Values from experiment

## C (graphite, along c)
Lab-measured results
elastic constant C33: 37.1 GPa

## HgIn2Te4 (I-42m, defect stannite, 77 K)
Lab-measured results
elastic constant C33: 44.7 GPa

## Be (P63/mmc, hcp α, 99.1% pure, 373 K)
Lab-measured results
elastic constant C33: 345.7 GPa

## FeSO4(H2O)7 (monoclinic, monoclinic, unique axis along z)
Lab-measured results
elastic constant C33: 37.6 GPa

## CaWO4 (tetragonal, 293 K)
Lab-measured results
elastic constant C33: 128 GPa

## Fe2SiO4 (fayalite, 360 K)
Lab-measured results
elastic constant C33: 231.9 GPa

## In (adiabatic, 298 K)
Lab-measured results
elastic constant C33: 45.2 GPa

## Sb (298 K)
Lab-measured results
elastic constant C33: 44.5 GPa